Reported measurements

compound & method & activation energy of diffusion [eV] \\
\hline
SiC (β, lattice diffusion, for Si) & experiment & 9.4419 \\
Sn (tetragonal, for Sn, in the basal plane, 423 to 496 K) & experiment & 1.094 \\
Cu (at 9.58% Zn in Cu, for Zn) & experiment & 1.8 \\
GaAs (intrinsic, As4 pressure about 1 atm, for Ga, 1073 to 1473 K) & experiment & 3.71 \\
Si (substitutional diffusion, intrinsic, for Sb) & experiment & 3.65 \\
Si (interstitial mechanism, for He) & experiment & 1.26 \\
HfO2 (monoclinic, bulk diffusion, non-equilibrium samples with fixed vacancy concentration, for Zr) & experiment & 2.1 \\
Na (at the melting temperature, for Na) & experiment & 0.45 \\
Si (trace Li, for Li, 423 to 1124 K) & experiment & 0.63745 \\
SiO2 (amorphous, silica glass, for He, 298 to 806 K) & experiment & 0.2619 \\
CaFe2O4 (for Ca) & experiment & 3.7 \\
Si (interstitial Au, dislocated crystals, for Au, 973 to 1373 K) & experiment & 0.39 \\